Experimental results

Ba8Al15Si31 (clathrate, sample A, 298 K) | measured | Poisson's ratio 0.246
Zr (polycrystal, crystal bar) | measured | Poisson's ratio 0.34
Mg (P63/mmc, hcp) | measured | Poisson's ratio 0.3
Sm0.75Y0.25S (Fm-3m, NaCl type, transverse strain along [1-10], along [110]) | measured | Poisson's ratio -0.293
Si3N4 (ceramic, hot-pressed, 773 K) | measured | Poisson's ratio 0.23
Au (Fm-3m, fcc (A1)) | measured | Poisson's ratio 0.424
Si3N4 (ceramic, average over several tests) | measured | Poisson's ratio 0.26
SiC (ceramic, α, sintered) | measured | Poisson's ratio 0.16
GaAs | measured | Poisson's ratio 0.24
W (polycrystal, typical value, isotropic, 298 K) | measured | Poisson's ratio 0.27
CeIrIn5 (tetragonal, nu_ca, stress along c, strain along a, derived from measured stiffnesses, along c, 295 K) | measured | Poisson's ratio 0.27
Al2O3 (ceramic, dense sintered, <1% foreign phase) | measured | Poisson's ratio 0.2
NaCl (298 K) | measured | Poisson's ratio 0.25
Rh (fcc, 293 K) | measured | Poisson's ratio 0.26
Al2O3 (ceramic, approximate, alumina matrix) | measured | Poisson's ratio 0.2
Zr (hcp) | measured | Poisson's ratio 0.33
MgAl2O4 (Fd-3m, spinel) | measured | Poisson's ratio 0.294
B4C (ceramic, initial density 2.5 g/cm3) | measured | Poisson's ratio 0.188
ZrNiSn (polycrystal, half-Heusler) | measured | Poisson's ratio 0.262
TiC (film, typical coating value) | measured | Poisson's ratio 0.17
Ir (fcc, 293 K) | measured | Poisson's ratio 0.26
BeO (ceramic) | measured | Poisson's ratio 0.26
Cu0.706Zn0.294 (70-30 brass by weight) | measured | Poisson's ratio 0.331
Be2C (Fm-3m, CaF2 type) | measured | Poisson's ratio 0.1
KBr (Fm-3m, rock salt, Hill average of single-crystal constants, 300 K) | measured | Poisson's ratio 0.275
Fe3O4 (Fd-3m, magnetite) | measured | Poisson's ratio 0.26
BeO (ceramic, 99.5% pure, density 2.86 g/cm3) | measured | Poisson's ratio 0.252
Zn (P63/mmc, hcp) | measured | Poisson's ratio 0.27
Cu (annealed) | measured | Poisson's ratio 0.35
Mg2SiO4 (olivine, Hill average of single-crystal constants, 298 K) | measured | Poisson's ratio 0.24
CsBr (polycrystal, cubic, polycrystalline average calculated from single-crystal elastic data, 293 K) | measured | Poisson's ratio 0.26
Al (typical commercial-purity value) | measured | Poisson's ratio 0.33